By experiment, one obtains for Cu (mean over 20-100 C, 293 to 373 K) a heat capacity of 24 J/(mol K). Measurements on Ag3Sb (dyscrasite) yield a heat capacity of 100 J/(mol K). By experiment, one obtains for Zn (mean over 0-100 C, 273 to 373 K) a heat capacity of 25.46 J/(mol K). By experiment, one obtains for CdSO4 (orthorhombic) a heat capacity of 99.6 J/(mol K). By experiment, one obtains for Ge a heat capacity of 21.9 J/(mol K). By experiment, one obtains for Bi (mean over 0-100 C, 273 to 373 K) a heat capacity of 26.5 J/(mol K). Measurements on NiS (γ, 298.15 K) yield a heat capacity of 47.1 J/(mol K). Measurements on HgCl2 (273 K) yield a heat capacity of 72.6 J/(mol K). Measurements on Na2S2O3 (282 K) yield a heat capacity of 146 J/(mol K). By experiment, one obtains for TiNi a heat capacity of 49 J/(mol K). Measurements on Pd (323 K) yield a heat capacity of 26.6 J/(mol K). By experiment, one obtains for Pr2O3 a heat capacity of 117.98 J/(mol K). By experiment, one obtains for V2O4 (300 K) a heat capacity of 120.5 J/(mol K). Measurements on SnS2 (298 K) yield a heat capacity of 70.12 J/(mol K). Measurements on SrS (298 K) yield a heat capacity of 48.7 J/(mol K). Measurements on Gd3Sc2Ga3O12 (garnet, Nd-doped) yield a heat capacity of 386 J/(mol K). By experiment, one obtains for Ti (α, 298 K) a heat capacity of 25 J/(mol K). By experiment, one obtains for La (hexagonal close-packed, 273 K) a heat capacity of 27.8 J/(mol K). Measurements on Al2O3 (R-3c, sapphire, lightly Ti3+-doped laser crystal) yield a heat capacity of 77 J/(mol K). By experiment, one obtains for Fe (298.15 K) a heat capacity of 25.1 J/(mol K). By experiment, one obtains for NaCl (298.15 K) a heat capacity of 50.79 J/(mol K). Measurements on BaWO4 (tetragonal) yield a heat capacity of 119 J/(mol K). Measurements on Co2P (298 K) yield a heat capacity of 64.8 J/(mol K). By experiment, one obtains for Bi (291 K) a heat capacity of 25.4 J/(mol K).